Reported measurements

By experiment, one obtains for Ga0.47In0.53As (film, 1e+15 carriers per cm³, vapour-phase epitaxy, 77 K) an electron mobility of 35400 cm²/(V s). Measurements on Si (nearly pure, intrinsic, 300 K) yield an electron mobility of 1350 cm²/(V s). Measurements on GaAs (film, high-purity epitaxial, before conducting inhomogeneities introduced, Hall, 300 K) yield an electron mobility of 7400 cm²/(V s). Measurements on SiC (R3m, 3.5e+17 carriers per cm³, 15R, n-type, nitrogen doped, compensated, Hall, 298 K) yield an electron mobility of 220 cm²/(V s). By experiment, one obtains for Ga0.51In0.49P (film, 1e+19 carriers per cm³, n-type, Te-doped, MOCVD-grown) an electron mobility of 500 cm²/(V s). By experiment, one obtains for Ga2O3 (C2/m, film, 1.7e+20 carriers per cm³, β, Si-doped, PLD homoepitaxial (010) film, Hall, 298 K) an electron mobility of 26.5 cm²/(V s). By experiment, one obtains for Si (Fd-3m, diamond, 77 K) an electron mobility of 25000 cm²/(V s). Measurements on GaAs (F-43m, 2e+15 carriers per cm³, zincblende, n-type, low-resistivity, 77 K) yield an electron mobility of 20000 cm²/(V s). By experiment, one obtains for SiC (P63mc, 6H, purest material, drift, 300 K) an electron mobility of 400 cm²/(V s). By experiment, one obtains for ZnIn2S4 (R3m, n-type, rough guide value, 298 K) an electron mobility of 20 cm²/(V s). By experiment, one obtains for Ga2O3 (C2/m, 4.8e+17 carriers per cm³, β, optical mobility from plasma broadening, taking m*=0.28; n-type, unintentionally doped, along c*) an electron mobility of 19 cm²/(V s). Measurements on InP (impurity concentration 1e18 cm-3, 300 K) yield an electron mobility of 1800 cm²/(V s). Measurements on In2O3 (film, 4.7e+18 carriers per cm³, body-centred cubic, Zn-doped, 1 at.% Zn/In in solution, Hall) yield an electron mobility of 6.7 cm²/(V s). Measurements on Zn2In2O5 (film, 6e+20 carriers per cm³, degenerate n-type) yield an electron mobility of 30 cm²/(V s). Measurements on Si (n-type, limiting value at high impurity concentration) yield an electron mobility of 85 cm²/(V s). Measurements on Ba7.96Ga15.9Sn30.05 (I-43m, 4.1e+19 carriers per cm³, type-VIII clathrate, n-type, Hall, 300 K) yield an electron mobility of 27.4 cm²/(V s).